Experimental results

| composition | ferroelectric Curie temperature [°C], experimental |
|---|---|
| Pb2Bi4Ti5O18 (ceramic, five-layer Aurivillius, sol-gel, sintered at 1050 C, 95% dense) | 292 |
| Bi4Ti2.975W0.025O12.025 (0.2 wt% Cr2O3 added) | 658 |
| Cd2Nb2O6S (pyrochlore type) | 282 |
| Ba2NaNb5O15 (grown from stoichiometric melt) | 580 |